When Ni50Mn26.25Ga23.75 (Fm-3m, austenite, individual grain of a polycrystal, along [-1-21], 298 K) is measured, the nanoindentation hardness is 3.2 GPa. Researchers measured Cr0.34Al0.66N (film) and found that its nanoindentation hardness is 19.8 GPa. When C (diamond) is measured, the nanoindentation hardness is 98 GPa. Researchers measured Cu and found that its nanoindentation hardness is 1.1 GPa. When AlN (P63mc, film, wurtzite, sputtered, higher nitrogen flow, low crystallinity) is measured, the nanoindentation hardness is 13.6 GPa. Researchers measured NiTi (superelastic (austenitic), nominal composition) and found that its nanoindentation hardness is 4.4 GPa. When NbN (film, sputtered, mixed fcc and hcp phases, 298 K) is measured, the nanoindentation hardness is 30 GPa. When Mo3Si ((111) face, 20 mN load, 298 K) is measured, the nanoindentation hardness is 20.8 GPa.